DyMn6Al6 (I4/mmm, ThMn12 type) | measured | Curie-Weiss temperature -7 K
Ho (P63/mmc, hcp, polycrystal or average) | measured | Curie-Weiss temperature 83 K
DyNiSn (Pnma, TiNiSi type) | measured | Curie-Weiss temperature -1 K
VCl2 | measured | Curie-Weiss temperature -437 K
Na2NiFeF7 (weberite type) | measured | Curie-Weiss temperature -50 K
MnO (NaCl structure) | measured | Curie-Weiss temperature -610 K
Cr(NH3)5Br2 | measured | Curie-Weiss temperature 0 K
USnIr (P-62m, Fe2P type) | measured | Curie-Weiss temperature 20 K
LiCrO2 | measured | Curie-Weiss temperature -700 K
Tm (in the basal plane) | measured | Curie-Weiss temperature -17 K
Pb0.92Mn0.08Te (Fm-3m, NaCl type, Curie-Weiss fit 300-650 K) | measured | Curie-Weiss temperature 16 K
Er2(SO4)3(H2O)8 (from data between 14 and 294.8 K) | measured | Curie-Weiss temperature -6 K